[lab-measured] (NH4)2PbFe(NO2)6 (J2_1 or related type): unit cell = a = 10.39 Å